Measured properties

Al(OH)3 (at 589 nm, gibbsite) by measurement -> refractive index 1.577
CdO (extrapolated to infinite wavelength) by measurement -> refractive index 2.15
CaSO4 (Cmcm, at 486 nm, anhydrite, Fraunhofer F line, greatest principal value, 291 K) by measurement -> refractive index 1.6198
K2Mg(SO4)2(H2O)6 (at 589 nm, monoclinic, middle principal value) by measurement -> refractive index 1.463
(NPCl2)3 (Pnma, at 589 nm, middle principal value, 298 K) by measurement -> refractive index 1.621
Ta2O5 (amorphous, film, at 400 nm, substrate 250 C) by measurement -> refractive index 2.25
Y3Al5O12 (ceramic, at 433 nm, 1.0 at% Nd-doped, transparent ceramic) by measurement -> refractive index 1.855
Tl2Mn(SO4)2(H2O)6 (P21/c, at 670.8 nm, schönite type, least principal value, 298 K) by measurement -> refractive index 1.582